Experiments find that FeSi (298 K) has a heat capacity of 11.4 cal/(mol K).

Experiments find that Mg2SiO4 (γ, 298 K) has a heat capacity of 25.6 cal/(mol K).

Experiment gives Ag a heat capacity of 6.01 cal/(mol K).

Experiment gives CdO (298 K) a heat capacity of 10.668 cal/(mol K).

Experiment gives Cu2S (α, 298 K) a heat capacity of 18.24 cal/(mol K).

Experiment gives UN1.59 (body-centred cubic, 298 K) a heat capacity of 12.95 cal/(mol K).

Experiments find that Y2(SO4)3(H2O)8 (300 K) has a heat capacity of 137.7 cal/(mol K).

Experiments find that NaCl (298 K) has a heat capacity of 12.1 cal/(mol K).

Experiments find that Ca3Al2Si3O12 (grossular, 298 K) has a heat capacity of 79 cal/(mol K).

Experiment gives MgSO4(H2O) (282 K) a heat capacity of 33.21 cal/(mol K).

Experiments find that VO2 (298 K) has a heat capacity of 14.2 cal/(mol K).

Experiments find that MgFe2O4 (298 K) has a heat capacity of 34.35 cal/(mol K).

Experiments find that Cu5FeS4 (298 K) has a heat capacity of 58.7 cal/(mol K).

Experiment gives BeSO4 (constant value given for the range, 273 to 373 K) a heat capacity of 20.8 cal/(mol K).

Experiment gives Re (298 K) a heat capacity of 6.16 cal/(mol K).

Experiments find that Ge (Fd-3m, diamond) has a heat capacity of 5.372 cal/(mol K).